Measured properties

| compound | bond length [Å], measured |
|---|---|
| YBa2Cu3O7 (Cu(2)-O(2), long bond, for Cu-O) | 2.33 |
| In0.6Li1.2VO4 (Cmcm, orthorhombic, for In-O) | 2.17 |
| Mg(PO2Cl2)2(POCl3)2 (P-1, P(4)-O(5), PO2Cl2 group, for P-O) | 1.441 |
| Mo2.06S3 (P21/m, for Mo-Mo, 298 K) | 2.85 |
| KTeF5 (Pbcm, shortest of the K-F distances, for K-F) | 2.67 |
| Ba2S3 (I41md, tetragonal, for Ba-S) | 3.11 |
| NbSe3 (P21/m, NbSe3 type, monoclinic, Nb III-Se(7), prism base, for Nb-Se) | 2.652 |
| Pr2Si2O7 (P21/c, G-type, mean of eight, Pr(1) site, for Pr-O) | 2.57 |
| BeS (4-coordinated, for Be-S) | 2.1 |
| As (for As-As) | 2.51 |
| Al5Ba4 (P63/mmc, for Al-Al) | 2.77 |
| MgSiO3 (Pnma, GdFeO3-type perovskite, mean over the BO6 octahedron, for Si-O) | 1.793 |
| Tl2PtCl6 (cubic, for Pt-Cl) | 2.29 |
| Mg(PO2Cl2)2(POCl3)2 (P-1, P(4)-Cl(10), PO2Cl2 group, for P-Cl) | 1.997 |
| SbI3 (BiI3 type, short bond of distorted octahedron, for Sb-I) | 2.868 |
| Nb3Al (Pm-3n, A15, for Nb-Nb) | 2.592 |
| Nb2O5 (P2/m, H, shortest Nb-O distance, Nb(6)-O(10), for Nb-O, 298 K) | 1.753 |
| OsSb2 (Pnnm, marcasite/loellingite type, four of the six cation-anion bonds, for Os-Sb, 298 K) | 2.639 |
| Rb6O (P63/m, mean, Rb coordinated by two O, for Rb-O) | 2.8 |
| Mg1.93Mn1.07BO5 (Pbam, ludwigite, for B-O) | 1.393 |
| MnS2 (Pa-3, pyrite structure, for Mn-S) | 2.59 |
| RuB2 (for B-B) | 1.864 |
| TiO2 (P42/mnm, rutile, shortest, four of six bonds, for Ti-O) | 1.944 |
| RhSb2 (P21/c, arsenopyrite type, anion-anion bond, for Sb-Sb, 298 K) | 2.84 |